formula & method & unit cell \\
\hline
TmPdGa2 (MgCuAl2 type) & experiment & a = 4.354 Å, b = 9.979 Å, c = 6.574 Å \\
La0.65Ca1.03Mg1.32Ni9 (R-3m, PuNi3 type) & experiment & a = 4.952 Å, c = 23.907 Å \\
AgAlSe2 (I-42d, chalcopyrite) & experiment & a = 5.956 Å, c = 10.75 Å \\
CsH (Fm-3m, NaCl type (B1)) & experiment & a = 6.38 Å \\
Ni2Si (orthorhombic) & experiment & a = 7.03 Å, b = 4.94 Å, c = 3.72 Å \\
ScRuAl2 (Fm-3m, MnCu2Al type) & experiment & a = 6.175 Å \\
Ce0.897Th0.103 (293 K) & experiment & a = 5.144 Å \\
Al3CuDy (Al3CuHo type) & experiment & a = 4.184 Å, b = 4.112 Å, c = 9.773 Å \\
LaNi2 (Fd-3m, MgCu2 type) & experiment & a = 7.387 Å \\
PrO2 (Fm-3m, CaF2 type) & experiment & a = 5.393 Å \\
GaSe (hP8) & experiment & a = 3.743 Å, c = 15.92 Å \\
ScClH0.70 (R-3m, ZrBr type) & experiment & a = 3.477 Å, c = 26.622 Å \\
SiC (β) & experiment & a = 4.349 Å \\
Mg5Si2O8F2 (chondrodite, 298 K) & experiment & a = 7.89 Å, b = 4.743 Å, c = 10.29 Å \\
CaAl2Si2O8 (P63/mcm, dmisteinbergite, hexagonal) & experiment & a = 5.113 Å, c = 14.743 Å \\
BaCdBi2 (I4/mmm, SrZnBi2 type) & experiment & a = 4.768 Å, c = 23.6 Å \\
HfSe2 (P-3m1, 1T) & experiment & a = 3.74 Å, c = 6.14 Å \\
Ti8Fe3Ru18B8 (P4/mbm, 298 K) & experiment & a = 17.519 Å, c = 2.967 Å \\
SrSO4 (celestite) & experiment & a = 6.867 Å, b = 8.354 Å, c = 5.346 Å \\
In2Se3 (β (hexagonal)) & experiment & a = 4.016 Å, c = 19.22 Å \\
Sr3Ge2O4Se3 (trigonal) & experiment & a = 10.243 Å, c = 8.449 Å \\
AlH3 (γ) & experiment & a = 5.381 Å, b = 7.356 Å, c = 5.775 Å \\
Pb4(CO3)2(SO4)(OH)2 (macphersonite) & experiment & a = 9.242 Å, b = 23.05 Å, c = 10.383 Å \\
Mg2NiH4 (cubic, antifluorite-type metal lattice, above 250 C) & experiment & a = 6.525 Å \\